Reported measurements

composition & method & melting point [°C] \\
\hline
RbOH & experiment & 385 \\